Q: What bulk modulus has been measured for GdMnO3 (orthorhombic, Birch-Murnaghan fit to compression data, 298 K)?
A: 190 GPa.

Task: give the experimental result for RbCoF3 (Pm-3m, cubic perovskite, adiabatic, from single-crystal elastic constants, 295 K).
Answer: bulk modulus 80.13 GPa

Q: What bulk modulus has been measured for CaMoO4 (powellite, adiabatic, 298 K)?
A: 81 GPa.

Task: give the experimental result for Ti2AlN (MAX 211).
Answer: bulk modulus 169 GPa

Task: give the experimental result for Al67Ti25Fe8 (Pm-3m, L1_2).
Answer: bulk modulus 90 GPa

Q: What bulk modulus has been measured for Ti2InC?
A: 148 GPa.

Q: What bulk modulus has been measured for Cu (from C11 and C12)?
A: 137.1 GPa.

Q: What bulk modulus has been measured for Cd?
A: 47 GPa.